Laboratory data

As measured, Cu9S5 (at 640 nm, digenite) is found to have a reflectance of 18.5 %.

As measured, Pb5Sb4S11 (at 700 nm, boulangerite, minimum) is found to have a reflectance of 35 %.

As measured, Pb9As4S15 (R3m, at 700 nm, gratonite, R2, polished section) is found to have a reflectance of 32.7 %.

Sb2S3 (at 1200 nm, stibnite, cleavage surface) was studied experimentally, and its reflectance equals 37 %.

As measured, Cr (film, at 650 nm, freshly evaporated) is found to have a reflectance of 62 %.

As measured, FeAs2 (loellingite, visible light) is found to have a reflectance of 55 %.

Cu1.1Fe1.2S2 (Pn-3m, at 540 nm, putoranite) was studied experimentally, and its reflectance equals 38 %.

AgPb4Sb4S10 (at 700 nm, zoubekite, R1, anisotropic section) was studied experimentally, and its reflectance equals 34.2 %.